Measured properties

- (NH4)2Sr(PO3)4 (I-4, tetragonal): unit cell (measured) a = 7.575 Å, c = 10.26 Å
- Ru (P63/mmc, hcp, 293 K): unit cell (measured) a = 2.7 Å, c = 4.27 Å
- Pb3Bi2S6 (lillianite): unit cell (measured) a = 4.104 Å, b = 13.535 Å, c = 20.451 Å
- Cu3SbS3 (skinnerite): unit cell (measured) a = 7.81 Å, b = 10.25 Å, c = 13.27 Å
- Bi3.5Sm0.5Ti3O12 (powder, orthorhombic): unit cell (measured) a = 5.402 Å, b = 5.415 Å, c = 32.803 Å
- La4Rh3 (I-43d, anti-Th3P4 type, 41.5 to 42.5 at% Rh): unit cell (measured) a = 8.922 Å
- Pr0.5Sr0.5Mn0.75Fe0.25O3 (powder, orthorhombic perovskite, 298 K): unit cell (measured) a = 5.367 Å, b = 5.441 Å, c = 7.699 Å
- Ba3BP3O12 (orthorhombic): unit cell (measured) b = 14.268 Å